Experimental results

In the laboratory, BaCO3 (Pnma, witherite, mean of 3 distances, for C-O) shows a bond length of 1.287 Å. In the laboratory, Na2Pd(CN)4(H2O)3 (ion 1, C4 site, uncorrected for thermal motion, for Pd-C) shows a bond length of 1.988 Å. According to lab measurements, NiCl2(H2O)6 (water H2O(1), H bonded to O, for O-H) has a bond length of 0.94 Å. In the laboratory, GdFe2 (for Fe-Fe) shows a bond length of 2.61 Å.